formula, source, bond length [Å]
"NaLi2BO3 (P21/c, longest of three B-O distances, for B-O)", measured, 1.4
"Ag2CrO4 (Pnma, shortest Ag-O distance, for Ag-O)", measured, 2.34
"B2O3 (P31, powder, boron oxide-I, for B-O, 293 K)", measured, 1.38
"In2O3 (Ia-3, C-type rare-earth oxide (bixbyite), In site 2, middle of three distances, for In-O)", measured, 2.19